Measured properties

In the laboratory, CsH2AsO4 (r63, low frequency, unclamped) shows a Pockels coefficient of 18.2 pm/V.
In the laboratory, KH2PO4 (r63, clamped (high frequency)) shows a Pockels coefficient of 8.15 pm/V.
In the laboratory, ZnS (at 650 nm, zincblende, r41, unclamped) shows a Pockels coefficient of 2.1 pm/V.
In the laboratory, GaAs (at 10600 nm, cubic, point group -43m, r41, 298 K) shows a Pockels coefficient of 1.6 pm/V.
According to lab measurements, GaP (F-43m, zincblende, r41, clamped) has a Pockels coefficient of 1.06 pm/V.
In the laboratory, KH2PO4 (at 589 nm, r41, clamped, 294 K) shows a Pockels coefficient of -8.25 pm/V.
In the laboratory, GaAs (r41) shows a Pockels coefficient of 1.4 pm/V.
According to lab measurements, GaAs (at 10600 nm, r41 = r52 = r63, low frequency) has a Pockels coefficient of 1.51 pm/V.
In the laboratory, LiTaO3 (at 633 nm, r51, unclamped) shows a Pockels coefficient of 20 pm/V.
In the laboratory, NH4H2PO4 (r41, unclamped, 298 K) shows a Pockels coefficient of 24.5 pm/V.
In the laboratory, GaAs (r41, clamped, at 0.9-1.08 um, sign not determined) shows a Pockels coefficient of 1.2 pm/V.
According to lab measurements, BaTiO3 (tetragonal, r33, unclamped, 293 K) has a Pockels coefficient of 97 pm/V.
In the laboratory, Pb(Zn0.2933Nb0.5867)Ti0.12O3 (r33, corrected for piezoelectric contribution, 298 K) shows a Pockels coefficient of 134 pm/V.
According to lab measurements, GaAs (at 1150 nm, r41 (r123), unclamped, about 10 kHz) has a Pockels coefficient of 1.43 pm/V.
According to lab measurements, LiIO3 (at 633 nm, r51, clamped) has a Pockels coefficient of 3.3 pm/V.
In the laboratory, NH4H2PO4 (r63, unclamped) shows a Pockels coefficient of 8.8 pm/V.
In the laboratory, KNbO3 (at 632.8 nm, mm2, r23, clamped) shows a Pockels coefficient of 7.1 pm/V.
According to lab measurements, Sr0.75Ba0.25Nb2O6 (at 633 nm, tetragonal 4mm, r51, unclamped) has a Pockels coefficient of 42 pm/V.
In the laboratory, KNbO3 (at 632.8 nm, mm2, r33, unclamped) shows a Pockels coefficient of 63.3 pm/V.
According to lab measurements, LiInS2 (at 1064 nm, r13, unclamped, 298 K) has a Pockels coefficient of 0.97 pm/V.
According to lab measurements, SiO2 (at 633 nm, α-quartz, r41, unclamped) has a Pockels coefficient of 0.1904 pm/V.
In the laboratory, HgS (at 3390 nm, r41, unclamped) shows a Pockels coefficient of 2.7 pm/V.
According to lab measurements, NH4H2PO4 (at 633 nm, r63) has a Pockels coefficient of 7.828 pm/V.
In the laboratory, K2S2O6 (trigonal, r11) shows a Pockels coefficient of 0.26 pm/V.